formula & method & unit cell \\
\hline
Na2U13O40 (orthorhombic, approximate composition) & experiment & a = 6.81 Å, b = 15.93 Å, c = 8.25 Å \\